Forbidden gap
- Mg2GeSe4: 2.02 eV
- dimagnesium silicate (Mg2SiO4): 8.7 eV
- Zn0.5Mg0.5Ga2O4: 4.75 eV
- magnesium silicon nitride: 5.6 eV